As measured, SmFeNi3B (P6/mmm, CeCo4B type, 298 K) is found to have a unit cell of a = 5.066 Å.
As measured, AgI (P63mc, wurtzite, 298 K) is found to have a unit cell of a = 4.58 Å, c = 7.494 Å.